## SiC (R3m, 24R, indirect, exciton energy gap, free-exciton binding energy not added, low temperature, optical absorption and luminescence)
Lab-measured results
band gap: 2.73 eV

## GaAs (semi-insulating)
Lab-measured results
band gap: 1.5 eV

## Al0.48In0.52As (lattice-matched to InP, 300 K)
Lab-measured results
band gap: 1.47 eV

## InSb (approximate value, 77 K)
Lab-measured results
band gap: 0.23 eV

## InN (P63mc, film, 1.2e+18 carriers per cm³, wurtzite, n-type, In-face, renormalized gap, corrected for band filling, spectroscopic ellipsometry)
Lab-measured results
band gap: 0.62 eV

## Cd3P2 (bulk, macroscopic crystal)
Lab-measured results
band gap: 0.5 eV

## AsI3(S8)3 (R3m)
Lab-measured results
band gap: 2.31 eV

## CuCl (F-43m, zincblende)
Lab-measured results
band gap: 3.31 eV

## SrTiO3 (cubic perovskite)
Lab-measured results
band gap: 3.2 eV

## BP (F-43m, zincblende, indirect, 300 K)
Lab-measured results
band gap: 2.2 eV

## GaAs (direct, at 0 or 4 K, 4 K)
Lab-measured results
band gap: 1.5 eV

## CdS (P63mc, wurtzite, direct, 300 K)
Lab-measured results
band gap: 2.42 eV

## KCl (direct)
Lab-measured results
band gap: 8.7 eV

## Ba4Ge3Se9Br2 (hexagonal)
Lab-measured results
band gap: 2.6 eV

## Bi2S3
Lab-measured results
band gap: 1.33 eV

## InN (P63mc, wurtzite, direct; value still under discussion)
Lab-measured results
band gap: 0.7 eV

## EuSe (298 K)
Lab-measured results
band gap: 1.8 eV

## K3Li2Nb5O15 (298 K)
Lab-measured results
band gap: 3.2 eV

## Ga0.51In0.49P (film, 100 A superlattice barrier layers, electrolyte electroreflectance, 298 K)
Lab-measured results
band gap: 1.95 eV

## PbBi2Se4
Lab-measured results
band gap: 0.32 eV

## Ge40Te5.3I8 (298 K)
Lab-measured results
band gap: 0.78 eV

## SiC (P63mc, 2H, low temperature, conduction band minimum at K)
Lab-measured results
band gap: 3.33 eV

## LiF (direct)
Lab-measured results
band gap: 14.2 eV

## LiCl (Fm-3m, NaCl structure)
Lab-measured results
band gap: 9.3 eV